Reported measurements

Measurements on Fe (α (bcc)) yield a Young's modulus of 210 GPa.
By experiment, one obtains for Cd (P63/mmc, hcp) a Young's modulus of 61.78 GPa.
Measurements on AlN (P63mc, wurtzite) yield a Young's modulus of 329.7 GPa.
Measurements on Sc (hexagonal) yield a Young's modulus of 74.4 GPa.
Measurements on Ti (P63/mmc, hcp) yield a Young's modulus of 117 GPa.
By experiment, one obtains for CaAl2Si2O8 (Ca-feldspar) a Young's modulus of 99 GPa.
Measurements on Lu2O3 (ceramic) yield a Young's modulus of 200 GPa.
By experiment, one obtains for Cu (polycrystal, 200 nm grains, severely plastically deformed, fully dense) a Young's modulus of 115 GPa.
By experiment, one obtains for Pd77.5Cu6Si16.5 (amorphous, as quenched) a Young's modulus of 88 GPa.
Measurements on Pt (Fm-3m, fcc, annealed, 298 K) yield a Young's modulus of 165 GPa.
By experiment, one obtains for MoS2 (bulk, in the basal plane) a Young's modulus of 238 GPa.
By experiment, one obtains for Cu (micromachined film device) a Young's modulus of 115 GPa.
By experiment, one obtains for Ta (bcc, 298 K) a Young's modulus of 188.2 GPa.
Measurements on Fe (Armco iron, commercial purity) yield a Young's modulus of 207 GPa.
Measurements on TiNi (shape memory alloy, 49-51 at.% Ni) yield a Young's modulus of 82 GPa.
By experiment, one obtains for U (298 K) a Young's modulus of 207 GPa.
Measurements on (PbMg0.3333Nb0.6667O3)0.58(PbTiO3)0.42 (1/s11E, constant field, perpendicular to poling axis) yield a Young's modulus of 106 GPa.
Measurements on LaB6 yield a Young's modulus of 439 GPa.
Measurements on CoAl (Pm-3m, B2) yield a Young's modulus of 294 GPa.
By experiment, one obtains for Si3N4 (ceramic, density 3.26 g/cc) a Young's modulus of 304 GPa.
Measurements on Al (polycrystal, rolled) yield a Young's modulus of 67.9 GPa.
By experiment, one obtains for Ge ((111) face, in-plane modulus of (111) plane, from elastic compliances) a Young's modulus of 138 GPa.
Measurements on TiO2 (ceramic, sintered, density 4.0 g/cm3) yield a Young's modulus of 230 GPa.
Measurements on Si3N4 (P31c, α, along 64.2° from c) yield a Young's modulus of 375 GPa.
Measurements on Al2O3 (polycrystal, high-purity FP fibre) yield a Young's modulus of 380 GPa.
Measurements on Si3N4 (ceramic, >99% pure) yield a Young's modulus of 320 GPa.
Measurements on AlN (ceramic) yield a Young's modulus of 310 GPa.
Measurements on Nb (polycrystal, cast niobium, 870 K) yield a Young's modulus of 108 GPa.
Measurements on Ge yield a Young's modulus of 141 GPa.
Measurements on W0.752Re0.248 (bcc, composition converted from weight percent) yield a Young's modulus of 431 GPa.
By experiment, one obtains for Nd0.2Dy0.2Ho0.2Y0.2Er0.2TaO4 (film, plasma-sprayed coating) a Young's modulus of 137 GPa.
Measurements on MgAl2O4 (Fd-3m, ceramic, spinel, sintered at 1910 C, shrinkage complete, 298 K) yield a Young's modulus of 235 GPa.